Laboratory data

## Fe (Im-3m, α, interstitial mechanism, for C)
Measured results
diffusion prefactor D0: 0.011 cm²/s

## LiF (for F, 853 to 1103 K)
Measured results
diffusion prefactor D0: 200 cm²/s

## Si (for Na, 1073 to 1373 K)
Measured results
diffusion prefactor D0: 0.0016 cm²/s

## GaAs (for Ge, 923 to 1123 K)
Measured results
diffusion prefactor D0: 1.6e-05 cm²/s

## In (randomly oriented single crystals, for Au, 298 to 423 K)
Measured results
diffusion prefactor D0: 0.009 cm²/s

## ZnO (effective diffusivity, O-rich conditions, for Li, 723 to 873 K)
Measured results
diffusion prefactor D0: 0.015 cm²/s

## Fe (δ, for Si)
Measured results
diffusion prefactor D0: 8 cm²/s

## Si (intrinsic diffusion, with Q = 3.70 eV, for B)
Measured results
diffusion prefactor D0: 5.1 cm²/s